Values from experiment

## AgI (at 589 nm, iodyrite, hexagonal, greatest principal value)
Lab-measured results
refractive index: 2.22

## Na2SO4 (at 589 nm, thenardite, least principal value)
Lab-measured results
refractive index: 1.468

## Ca5(PO4)2SiO4 (at 589 nm, silicocarnotite, middle principal value)
Lab-measured results
refractive index: 1.636

## TiN0.4C0.6 (at 600 nm)
Lab-measured results
refractive index: 2.05